Experimental results

[experimental] DyNi2B2C (I4/mmm, LuNi2B2C type): superconducting temperature = 6.2 K
[experimental] Tl2CaBa2Cu2O8 (approximate value): superconducting temperature = 110 K
[experimental] SrPt4Ge12 (filled skutterudite): superconducting temperature = 5.1 K
[experimental] Dy1.2Mo6S8 (rhombohedral): superconducting temperature = 2.05 K
[experimental] Ba0.6K0.4BiO3 (Pm-3m, cubic perovskite): superconducting temperature = 30 K
[experimental] Nb3Sn (Pm-3n, A15): superconducting temperature = 18.05 K
[experimental] Rb3C60 (fcc, diamagnetic onset): superconducting temperature = 30.2 K
[experimental] Bi2Sr2CuO6 (film, onset, overdoped): superconducting temperature = 19 K
[experimental] Yb2.75C60 (orthorhombic): superconducting temperature = 6.25 K
[experimental] Ti0.4897Nb0.1200Mo0.3903 (annealed 1050 C and water quenched): superconducting temperature = 2.75 K
[experimental] In (zero-disorder value): superconducting temperature = 3.4 K
[experimental] HgBa2Ca2Cu3O8.17 (Hg1223, onset): superconducting temperature = 98 K
[experimental] Mo0.9Hf0.1B2.5 (P6/mmm, AlB2 type): superconducting temperature = 8.7 K
[experimental] Ir: superconducting temperature = 0.0998 K
[experimental] YBa2Cu3O7 (123, approximate value): superconducting temperature = 90 K
[experimental] Tl2Ba2CaCu2O8 (tetragonal): superconducting temperature = 99 K